Values from experiment

Q: What Schottky barrier for electrons has been measured for Si (n-type, with Hf, 300 K)?
A: 0.58 eV.

Q: What Schottky barrier for electrons has been measured for InP (n-type Schottky diode, with Au)?
A: 0.48 eV.

Task: give the experimental result for GaN ((0001) face, laterally homogeneous, image-force corrected, with Au).
Answer: Schottky barrier for electrons 1.1 eV

Q: What Schottky barrier for electrons has been measured for GaAs ((100) face, n-type, with Ag)?
A: 0.88 eV.

Task: give the experimental result for Si ((111) face, epitaxial, (sqrt3 x sqrt3) interface, with Pb).
Answer: Schottky barrier for electrons 0.93 eV

Task: give the experimental result for SiC (few-layer graphene contact, with C).
Answer: Schottky barrier for electrons 0.28 eV

Task: give the experimental result for GaAs (n-type, effective barrier through 5 nm AlAs interlayer, with MnAl).
Answer: Schottky barrier for electrons 0.87 eV

Q: What Schottky barrier for electrons has been measured for InP (n-type, vacuum-cleaved, with Ag)?
A: 0.55 eV.